Table 3. Gap of some solids
Material	$E_g$ (eV)
CuAlSe₂	2.67
PrTi₂Al₂₀	0